Reported measurements

formula & method & refractive index \\
\hline
Na2HAsO4(H2O)12 & experiment & 1.445 \\
NaCa2Al5Si5O20(H2O)6 (at 589 nm, thomsonite, natural, Yanai, slightly Ca-rich, middle principal value) & experiment & 1.512 \\
Si (infrared, 1.5-13 um and beyond 30 um window range) & experiment & 3.4 \\
ZnSe (at 1450 nm) & experiment & 2.46 \\
MgAl(SO4)2F(H2O)18 (at 589 nm, least principal value) & experiment & 1.424 \\
CuFe2(PO4)2(OH)2 (at 589 nm, greatest principal value) & experiment & 1.945 \\
Sb (at 589 nm) & experiment & 3 \\
UO2MoO4(H2O)4 (at 589 nm, umohoite, least principal value) & experiment & 1.66 \\
GeS2 (orthorhombic, yellow light, least principal value) & experiment & 2.25 \\
Ca2SiB5O9(OH)5 (at 589 nm, howlite, California specimen, middle principal value) & experiment & 1.596 \\
Be3Al2Si6O18 (P6/mcc, at 589 nm, beryl, along c) & experiment & 1.582 \\
Y2O3 (at 600 nm, cubic) & experiment & 1.962 \\
CaB2O2(OH)4 (C2/c, at 589 nm, vimsite, middle principal value) & experiment & 1.614 \\
SiO2 (at 589 nm, α-cristobalite, pure synthetic, in the basal plane) & experiment & 1.487 \\
GaN (hexagonal, at the band-gap energy) & experiment & 2.67 \\
MgAl2O4 (spinel, approximate, over main infrared transmission range) & experiment & 1.7 \\
Ca(OH)2 (portlandite, single tabulated value) & experiment & 1.574 \\
Na2CoCl4 (at 589 nm, greatest principal value) & experiment & 1.58 \\
ZnSiF6(H2O)6 (at 656.3 nm, hexagonal, in the basal plane) & experiment & 1.3808 \\
BaAl2O4(H2O)7 (at 589 nm, least principal value) & experiment & 1.538 \\
Sr (film, at 404.6 nm, evaporated) & experiment & 0.55 \\
NaAlSi3O8 (at 589 nm, albite, low-temperature, least principal value) & experiment & 1.5286 \\
KIO4 (at 486 nm, tetragonal, along c) & experiment & 1.6651 \\
Na2Si4O9 (at 589 nm, ertixiite, cubic) & experiment & 1.502 \\